Laboratory data

Ba5MgZnTi3Fe12O31 (18H) was studied experimentally, and its Curie temperature equals 357 K.
As measured, CeSi1.8 is found to have a Curie temperature of 10 K.
As measured, NiMn2O4 (cation distribution parameter y = 0.74) is found to have a Curie temperature of 164 K.
Ho was studied experimentally, and its Curie temperature equals 19.5 K.
As measured, Er0.8Y0.2Al2 is found to have a Curie temperature of 13 K.
As measured, Rb2CrCl4 (ferromagnetic insulator) is found to have a Curie temperature of 57 K.
As measured, LiFeCo3TeO8 (orthorhombic spinel-derived, magnetic sextet fully gone; transition spread over 122-162 K) is found to have a Curie temperature of 162 K.
CaFe4O7 was studied experimentally, and its Curie temperature equals 403 K.